## Fe2Al5 (at 500 nm)
Experimental results
refractive index: 2.03

## InP (mean over infrared transmission region)
Experimental results
refractive index: 3.3